Laboratory data

Task: give the experimental result for NiTi (polycrystal, 55 wt% Ni, near-equiatomic, annealed bar, 293 to 368 K).
Answer: linear thermal expansion coefficient 10 10⁻⁶/K

Task: give the experimental result for SiO2 (α-quartz, first-order coefficient of quadratic expansion, along a).
Answer: linear thermal expansion coefficient 14 10⁻⁶/K

Task: give the experimental result for HfN (Fm-3m, rocksalt, 298 K).
Answer: linear thermal expansion coefficient 8.5 10⁻⁶/K

Task: give the experimental result for ZnGeP2 (in the basal plane, 573 to 873 K).
Answer: linear thermal expansion coefficient 9.1 10⁻⁶/K

Task: give the experimental result for NiFe3N (4 to 293 K).
Answer: linear thermal expansion coefficient 6 10⁻⁶/K

Q: What linear thermal expansion coefficient has been measured for SiO2 (β-quartz, low-temperature trigonal form, stable below 573 C, 273 to 373 K)?
A: 12 10⁻⁶/K.

Task: give the experimental result for BP (1000 K).
Answer: linear thermal expansion coefficient 5.4 10⁻⁶/K

Task: give the experimental result for MgO.
Answer: linear thermal expansion coefficient 12 10⁻⁶/K

Task: give the experimental result for Al (commercially pure).
Answer: linear thermal expansion coefficient 23 10⁻⁶/K

Q: What linear thermal expansion coefficient has been measured for VB2 (mean coefficient)?
A: 8 10⁻⁶/K.

Task: give the experimental result for LaCrO3 (298 to 1273 K).
Answer: linear thermal expansion coefficient 7.7 10⁻⁶/K

Q: What linear thermal expansion coefficient has been measured for As10Se90 (amorphous)?
A: 34 10⁻⁶/K.

Q: What linear thermal expansion coefficient has been measured for HgTe (F-43m, zincblende, 283 K)?
A: 4.8 10⁻⁶/K.

Q: What linear thermal expansion coefficient has been measured for SiO2 (amorphous, 373 to 573 K)?
A: 0.6 10⁻⁶/K.

Q: What linear thermal expansion coefficient has been measured for Ni3Al (mean for temperatures up to 1000 C)?
A: 15 10⁻⁶/K.

Q: What linear thermal expansion coefficient has been measured for Gd (673 K)?
A: 8.9 10⁻⁶/K.

Task: give the experimental result for B4C (298 to 773 K).
Answer: linear thermal expansion coefficient 4.8 10⁻⁶/K

Q: What linear thermal expansion coefficient has been measured for Th0.955Ca0.045O1.955 (ceramic, ThO2 + 1 wt% CaO, sintered at 1800 C, 373 to 1503 K)?
A: 9.9 10⁻⁶/K.

Q: What linear thermal expansion coefficient has been measured for Al2O3 (polycrystal, α, 99.9% pure fiber, 1173 to 1773 K)?
A: 9.6 10⁻⁶/K.

Task: give the experimental result for SiO2 (quartz, along c).
Answer: linear thermal expansion coefficient 6.9 10⁻⁶/K

Q: What linear thermal expansion coefficient has been measured for Cr2AlC?
A: 13 10⁻⁶/K.

Q: What linear thermal expansion coefficient has been measured for As2S3 (amorphous)?
A: 24 10⁻⁶/K.

Task: give the experimental result for Al2O3 (ceramic, 99.9% pure, 298 to 473 K).
Answer: linear thermal expansion coefficient 6.5 10⁻⁶/K

Q: What linear thermal expansion coefficient has been measured for Er2(MoO4)3 (orthorhombic Sc2(WO4)3 type, along c, 298 to 1073 K)?
A: -8.6 10⁻⁶/K.